Measured properties

formula	density (lab-measured) [g/cm³]
Ni3S2 (hexagonal, 298 K)	5.9
Pt (Fm-3m, fcc, 298 K)	21
Sc2(SO4)3 (R-3, powder, rhombohedral)	2.6
SiC	3.2
Ag0.778Pd0.222 (22 wt% Pd)	11
C (P63/mmc, graphite, given as specific gravity)	2.2
Gd2O2S (hexagonal)	7.3
Ca (specific gravity relative to water)	1.6